Experimental results

Ru | lab-measured | work function 4.71 eV
Cd (hcp) | lab-measured | work function 4.07 eV
MoO3 (film, polycrystalline) | lab-measured | work function 6.82 eV
Ti (β) | lab-measured | work function 3.65 eV
(ZrO2)0.9(CaO)0.1 (in low-pressure oxygen, 1850 K) | lab-measured | work function 3.1 eV
YbB6 (apparent (Richardson) work function) | lab-measured | work function 3.13 eV
W ((111) face, 695 K) | lab-measured | work function 4.404 eV
Cs11O3 (approximate value) | lab-measured | work function 1.35 eV
C | lab-measured | work function 4.31 eV
Au (approximate value) | lab-measured | work function 5.2 eV
Ag | lab-measured | work function 4.62 eV
Ir (fcc, vicinals of (110)) | lab-measured | work function 5 eV
Cu | lab-measured | work function 4.4 eV
ZnO (film, doped with 0.7 at.% F, ALD film) | lab-measured | work function 4.76 eV
Au (approximate value) | lab-measured | work function 5.1 eV
Ag (1230 K) | lab-measured | work function 4.32 eV
Ag | lab-measured | work function 4.08 eV
C (graphene, effective work function of 2D material layer, surface not stated clean) | lab-measured | work function 4.65 eV
Pt | lab-measured | work function 5.28 eV
MoSe2 (film, exfoliated bilayer on graphene/SiC, in ambient air, n-type) | lab-measured | work function 4.35 eV
Al (value at 0 K) | lab-measured | work function 4.2 eV
LaB6 (approximate, conventional flat-top emitter) | lab-measured | work function 2.7 eV
ThO2 (thermionic oxide cathode) | lab-measured | work function 2.5 eV
Mo (film, capacitor top electrode) | lab-measured | work function 4.64 eV
MoSi2 (approximate mid-value of reported values) | lab-measured | work function 4.5 eV
Re (P63/mmc, hcp (A3)) | lab-measured | work function 4.8 eV
Cu (fcc) | lab-measured | work function 4.6 eV
Ta (W0 in W = W0 + alpha T, extrapolated to 0 K) | lab-measured | work function 4.1 eV
BaB6 (extrapolated to 0 K; increases linearly with temperature) | lab-measured | work function 3.45 eV
Th (973 K) | lab-measured | work function 3.92 eV
Hf (Richardson work function, not temperature-corrected) | lab-measured | work function 3.53 eV
In | lab-measured | work function 4.12 eV